- SiC (ceramic, 6H with 29% 4H, hot pressed at 2200 C with 0.5 wt% B4C and 2 wt% C, density 3.20 g/cm3, 298 K): Knoop hardness (experimental) 21.2 GPa
- SiC (ceramic, 1000 g load, mixed 4H/6H, powder with 0.6 wt% O): Knoop hardness (experimental) 21.63 GPa
- C (graphite): Knoop hardness (experimental) 0.12 GPa
- C (Fd-3m, (110) face, diamond, type II, 1 kg load, along [110], 298 K): Knoop hardness (experimental) 92 GPa
- Al2O3 (R-3c, sapphire): Knoop hardness (experimental) 22 GPa
- SiC (ceramic, 3.1 wt% Al2O3 additive, hot pressed 2200 C): Knoop hardness (experimental) 19.3 GPa
- NdB6 (polycrystal, load 980 mN): Knoop hardness (experimental) 19.12 GPa
- SiC (ceramic, hot-pressed, 137.3 N load, single indentation with less cracking): Knoop hardness (experimental) 18.1 GPa